Laboratory data

As measured, Bi6Te2Mo2O21 (chiluite) is found to have a unit cell of a = 8.97 Å, c = 12.207 Å. As measured, TmCo2B2C (I4/mmm, 298 K) is found to have a unit cell of a = 3.473 Å, c = 10.647 Å. Cu2SnS3 (polycrystal, monoclinic) was studied experimentally, and its unit cell equals a = 6.656 Å, b = 11.525 Å, c = 6.658 Å. As measured, W0.5N (R-3m, film, δ_R^V) is found to have a unit cell of a = 2.89 Å, c = 16.4 Å. Sr(VO)3(P2O7)2 was studied experimentally, and its unit cell equals a = 7.594 Å, b = 10.075 Å, c = 16.291 Å. (V0.5Cr0.5)3AlC2 (P63/mmc, powder, 312 MAX) was studied experimentally, and its unit cell equals c = 17.73 Å. Ce0.9Fe0.1O2 (Fm-3m, powder, fluorite, nominal composition, oxygen-deficient) was studied experimentally, and its unit cell equals a = 5.403 Å. As measured, MgIn (NaBi type) is found to have a unit cell of a = 3.25 Å, c = 4.39 Å. As measured, Sn (body-centred tetragonal, 298 K) is found to have a unit cell of a = 5.832 Å, c = 3.181 Å. CaZr(Si6O15)(H2O)3 (armstrongite) was studied experimentally, and its unit cell equals a = 14.04 Å, b = 14.16 Å, c = 7.81 Å. KHg(NCO)3 was studied experimentally, and its unit cell equals a = 10.152 Å, b = 3.993 Å, c = 17.729 Å. As measured, Ca2Fe2O5 (brownmillerite) is found to have a unit cell of a = 5.425 Å, b = 5.598 Å, c = 14.768 Å. NH4H2PO4 (tetragonal, 273 K) was studied experimentally, and its unit cell equals a = 7.479 Å, c = 7.516 Å. Li2SnTeO6 (orthorhombic) was studied experimentally, and its unit cell equals a = 5.192 Å, b = 4.927 Å, c = 8.513 Å. Cs4Th(NCS)8(H2O)2 (monoclinic) was studied experimentally, and its unit cell equals a = 13.5 Å. As measured, Mo6S6Br2 is found to have a unit cell of a = 9.55 Å, c = 10.36 Å. As measured, TbCl3(H2O)6 (298 K) is found to have a unit cell of b = 6.52 Å. ZrCo2 (Fd-3m, MgCu2 type (C15)) was studied experimentally, and its unit cell equals a = 6.954 Å. As measured, Mo3Si (Pm-3n, Cr3Si type, annealed) is found to have a unit cell of a = 4.893 Å. KPb2Cl5 (monoclinic) was studied experimentally, and its unit cell equals c = 12.474 Å. SiP2O7 (AII (tetragonal)) was studied experimentally, and its unit cell equals a = 22.4 Å, c = 14.9 Å. Th(MoO4)2 (β (orthorhombic, low-temperature)) was studied experimentally, and its unit cell equals a = 9.77 Å. Ir2Al5 (P23, 1/0 cubic approximant) was studied experimentally, and its unit cell equals a = 7.7 Å. As measured, Cu5FeS4 (low bornite (orthorhombic)) is found to have a unit cell of a = 10.95 Å, b = 21.862 Å, c = 10.95 Å.